Values from experiment

Experiments find that As2S3 (at 589 nm, greatest principal value) has a refractive index of 3. Experiments find that SrO (at 580 nm) has a refractive index of 1.9.